Reported measurements

CoHg(SCN)4 (tetragonal) by measurement -> unit cell a = 11.105 Å, c = 4.382 Å
K2BaFe(NO2)6 (J2_1 or related cubic structure) by measurement -> unit cell a = 10.45 Å
CeCu4Al (P6/mmm, CaCu5 type) by measurement -> unit cell a = 5.195 Å, c = 4.188 Å
KB5O8(H2O)4 by measurement -> unit cell a = 11.065 Å, b = 11.171 Å, c = 9.054 Å
Sr2FeMoO6 (film, double perovskite, film on SrTiO3(100)) by measurement -> unit cell a = 7.88 Å, c = 7.95 Å
GdFe8CoTi2 (CeMn6Ni5 type) by measurement -> unit cell a = 8.245 Å, c = 4.855 Å
Sr(Mn0.5U0.5)O3 ((NH4)3FeF6 type) by measurement -> unit cell a = 8.28 Å
TiC0.96N0.02 (Fm-3m, polycrystal, NaCl type) by measurement -> unit cell a = 4.322 Å
Sb (rhombohedral) by measurement -> unit cell a = 4.31 Å, c = 11.25 Å
Dy3Co11B4 (P6/mmm, Ce3Co11B4 type, 298 K) by measurement -> unit cell c = 9.839 Å
Rb2Pt(CN)4(H2O)1 (orthorhombic) by measurement -> unit cell a = 9.99 Å, b = 13.61 Å, c = 7.37 Å
HgBa2Ca2Cu3O8 (P4/mmm, tetragonal, Tc 110 K) by measurement -> unit cell a = 3.855 Å, c = 15.842 Å